Values from experiment

Task: give the experimental result for GaP (at 500 nm, 298 K).
Answer: refractive index 3.59

Q: What refractive index has been measured for CsI (at 310 nm, undoped)?
A: 1.95.